Q: What bulk modulus has been measured for SiO2 (C2/c, coesite, 300 K)?
A: 96 GPa.